Values from experiment

As measured, Fe3C (293 to 1403 K) is found to have a linear thermal expansion coefficient of 17.5 10⁻⁶/K.

As measured, Cu0.66Zn0.34 (brass, 65% Cu-35% Zn) is found to have a linear thermal expansion coefficient of 18.5 10⁻⁶/K.